Laboratory data

Ag3Sb (dyscrasite) | lab-measured | unit cell a = 2.996 Å, b = 5.236 Å, c = 4.83 Å